- MgF2: density (lab-measured) 3.2 g/cm³
- Nb2C (hexagonal close-packed L'3): density (lab-measured) 7.8 g/cm³
- Ni (approximate, rounded value): density (lab-measured) 8.9 g/cm³
- Fe2(TeO3)2(SO4)(H2O)3 (Pnma, poughite): density (lab-measured) 3.8 g/cm³
- Cs4CaV10O28(H2O)12: density (lab-measured) 2.8 g/cm³
- Cu5LuSe4 (hexagonal): density (lab-measured) 6.8 g/cm³
- Fe2(TeO3)2(SO4)(H2O)3 (Pna21, poughite, calculated from X-ray cell): density (lab-measured) 3.8 g/cm³
- H2O (ice Ih (hexagonal)): density (lab-measured) 0.92 g/cm³